Laboratory data

[measured] Na5Fe3F14 (α, monoclinic, 298 K): unit cell = b = 7.37 Å
[measured] Rb2SnO3 (powder, Pmcn setting): unit cell = a = 10.7 Å, b = 7.49 Å, c = 5.75 Å
[measured] OsB1.1 (hexagonal): unit cell = a = 2.88 Å, c = 2.87 Å
[measured] KAgCO3: unit cell = a = 20.23 Å, b = 5.75 Å, c = 5.95 Å
[measured] TiS (P63/mmc, NiAs type): unit cell = a = 3.3 Å, c = 6.44 Å
[measured] EuIn4: unit cell = a = 11.93 Å, b = 5.1 Å, c = 9.87 Å
[measured] SmS: unit cell = a = 5.97 Å
[measured] MgAl2O4 (Fd-3m, spinel, 693 K): unit cell = a = 8.11 Å